Table 3. Bandgap of some solids
Material	Eg (eV)
AgAsSe2	0.9
Ag5Cd8	0